Mg2Sn (cubic) by measurement -> melting point 771 °C
BaO by measurement -> melting point 1970 °C
ReOF5 (triple point) by measurement -> melting point 41 °C
CaCl2(H2O)6 (semi-congruent) by measurement -> melting point 30 °C
Sn (polycrystal, 99.98 wt% Sn, chill-cast) by measurement -> melting point 232 °C
Ge by measurement -> melting point 935 °C
Ca2V2O7 by measurement -> melting point 1020 °C
AlCl3 (hexagonal) by measurement -> melting point 190 °C
CoSn2 (incongruent) by measurement -> melting point 525 °C
PuO2 by measurement -> melting point 2650 °C
Na2CO3 by measurement -> melting point 852 °C
SrHfO3 by measurement -> melting point 2830 °C